Laboratory data

Bi (shock-induced, T is initial temperature, 509 K) by measurement -> transition pressure 17.6 kbar
GaAs (F-43m, zinc blende, to orthorhombic distorted rock salt) by measurement -> transition pressure 172 kbar
CaO (B1, to B2 structure, approximate) by measurement -> transition pressure 600 kbar
Ba (lower-pressure Ba transition, calibration fixed point, 298 K) by measurement -> transition pressure 55 kbar